Experimental results

Task: give the experimental result for Tb (at 633 nm).
Answer: refractive index 1.72

Q: What refractive index has been measured for K4Pu(SO4)4(H2O)2 (at 589 nm, least principal value)?
A: 1.531.

Q: What refractive index has been measured for MgFe4(SO4)6(OH)2(H2O)20 (P-1, at 589 nm, magnesiocopiapite, greatest principal value)?
A: 1.576.

Task: give the experimental result for Al2O3 (at 700 nm, α (sapphire), grown by heat exchanger method, in the basal plane).
Answer: refractive index 1.7655

Task: give the experimental result for NH4H2PO4 (at 1500 nm, in air, along c).
Answer: refractive index 1.461

Q: What refractive index has been measured for CsICl2 (at 589 nm, along c)?
A: 2.15.

Task: give the experimental result for BaSO4 (at 589 nm, orthorhombic, least principal value, 298 K).
Answer: refractive index 1.6362

Task: give the experimental result for CaCO3 (R-3c, at 340 nm, calcite, in the basal plane).
Answer: refractive index 1.701

Q: What refractive index has been measured for As2S3 (amorphous, at 1000 nm)?
A: 2.4.

Task: give the experimental result for Ca2Fe3O2(AsO4)3(H2O)2 (at 589 nm, kolfanite).
Answer: refractive index 1.923

Task: give the experimental result for CaWO4 (I41/a, at 589 nm, scheelite, along c).
Answer: refractive index 1.94

Q: What refractive index has been measured for Al0.3Ga0.7As (at 898 nm, at 1.38 eV)?
A: 3.385.

Q: What refractive index has been measured for Ca3SiO5 (at 589 nm, along c)?
A: 1.719.

Task: give the experimental result for In0.76Ga0.24As0.55P0.45.
Answer: refractive index 3.51

Task: give the experimental result for InAs (F-43m, at 517 nm, zinc blende).
Answer: refractive index 4.558

Q: What refractive index has been measured for Mn3(AsO4)2(H2O)4 (at 589 nm, least principal value)?
A: 1.656.

Task: give the experimental result for NH4Al(SO4)2(H2O)12 (at 589 nm, tschernigite, cubic).
Answer: refractive index 1.459

Task: give the experimental result for BaTiO3 (wavelength not explicitly stated).
Answer: refractive index 2.39

Q: What refractive index has been measured for Pr2(SO4)3(H2O)8 (at 589 nm)?
A: 1.54.

Q: What refractive index has been measured for ZnS (approximate)?
A: 2.33.

Q: What refractive index has been measured for CeO2 (at 589 nm)?
A: 2.31.

Task: give the experimental result for Al2O3.
Answer: refractive index 1.765

Task: give the experimental result for LaAl3(AsO4)2(OH)6 (at 589 nm, in the basal plane).
Answer: refractive index 1.74

Q: What refractive index has been measured for CsBr (at 10000 nm, 300 K)?
A: 1.6625.